Values from experiment

| composition | isomer shift [mm/s], measured |
|---|---|
| Fe3.15Ni17.85Sn2B6 (polycrystal, τ, site IV, relative to 57Co(Rh), for Fe, 300 K) | 0.09 |
| Be3Al2Si6O18 (P6/mcc, powder, beryl (emerald), against alpha-Fe; dilute Fe2+ impurity at Al site, natural Bahia emerald, for Fe, 77 K) | 1.22 |
| Cs2RuBr5(NO) (relative to Ru metal at 4.2 K, for Ru, 4.2 K) | -0.47 |
| GdFe(CN)6(H2O)4 (relative to 155Eu/154SmPd3 source at 12 K, for Gd, 12 K) | 0.61 |
| Mg0.914Fe0.076Al1.999O4 (Fd-3m, spinel, vs room-temperature alpha-iron; Fe2+, larger-splitting doublet; quenched from 1000 C, for Fe, 160 K) | 1.05 |
| Sn0.33TaS2 (relative to BaSnO3, for Sn, 78 K) | 3.85 |
| Fe(OH)2 (against metallic Fe, for Fe, 298 K) | 1.18 |
| RuBr3 (relative to Ru metal, for Ru, 4.2 K) | -0.75 |
| Mg0.36Fe0.34Ca0.30SiO3 (augite, against metallic iron, Fe2+ at M2 site, natural sample, for Fe, 77 K) | 1.26 |
| Na2MnFeF7 (relative to 57Co-Pd, two Fe sites unresolved, for Fe, 100 K) | 0.362 |
| Fe2O3 (R-3c, powder, hematite, relative to alpha-Fe at room temperature; in milled and annealed mixture, for Fe, 298 K) | 0.38 |
| Cr (dilute 57Fe impurity in host metal, relative to metallic iron, for Fe, 298 K) | -0.183 |
| Mg5.5Al2.48Fe3.96(Si5.33Al2.66)O20(OH)16 (powder, chlorite (ripidolite), relative to alpha-Fe; Fe3+ doublet, 10.1% area, for Fe, 298 K) | 0.425 |
| Na2Fe(CN)5NO(H2O)2 (against Cu(Co) source at 296 K, for Fe, 296 K) | -0.484 |
| SrTiO3 (dilute Fe3+ impurity, crystal reduced 36 hr, vs sodium nitroprusside, for Fe) | 0.72 |
| FeS2 (Pnnm, marcasite, relative to stainless steel, for Fe) | 0.38 |
| FeNb2O6 (Fe2+, against metallic iron, in annealed multiphase sample, for Fe, 298 K) | 1.073 |
| SnTe (relative to alpha-Sn, for Sn) | 1.2 |
| Fe0.025WO3 (relative to Fe metal, for Fe, 300 K) | 1.16 |
| CuFe2O4 (tetragonal, against 310 stainless steel, octahedral B site, for Fe) | 0.58 |
| FeTiO3 (ilmenite, relative to alpha-Fe, natural mineral, minor phase in norite, for Fe, 298 K) | 0.97 |
| Yb (relative to YbAl2, for Yb, 4.2 K) | -0.03 |
| K2FeCl5(H2O) (relative to metallic iron, for Fe, 298 K) | 0.41 |
| BaSnO3 (relative to Ni21Sn2B6 source, source also cooled, for Sn, 80 K) | -1.519 |